Experiment gives CaAl2Si2O8 (polycrystal, anorthite, hot-isostatic-pressed, ambient pressure, 298 K) a transverse speed of sound of 3.93 km/s.

Experiment gives MgAl5.2O8.8 (Fd-3m, spinel, displacement along [1-10], along [110]) a transverse speed of sound of 4.473 km/s.

Experiments find that (Mn0.06Fe0.74Mg0.13Ca0.07)3Al2Si3O12 (Ia-3d, garnet, displacement along [010], along [100]) has a transverse speed of sound of 4.62 km/s.

Experiments find that Na (cubic, 0 K) has a transverse speed of sound of 1.478 km/s.

Experiments find that SmAlO3 (perovskite, isotropic aggregate value) has a transverse speed of sound of 4.14 km/s.

Experiments find that Si (along [111], 293 K) has a transverse speed of sound of 5.09 km/s.

Experiments find that TlSr2Ca0.5Pr0.5Cu2O7 (ceramic, 1212, corrected for porosity, at 10 MHz, minor 1201 phase present, 80 K) has a transverse speed of sound of 2.03 km/s.

Experiments find that Co2SiO4 (Pnma, olivine, Hill average from measured single-crystal elastic constants, 298 K) has a transverse speed of sound of 3.63 km/s.

Experiments find that Bi (polycrystal, 293 K) has a transverse speed of sound of 1.1 km/s.

Experiments find that TeO2 (paratellurite, along [110]) has a transverse speed of sound of 0.616 km/s.

Experiment gives KAl2(AlSi3O10)(OH)2 (muscovite, 298 K) a transverse speed of sound of 3.39 km/s.

Experiment gives Lu (293 K) a transverse speed of sound of 1.574 km/s.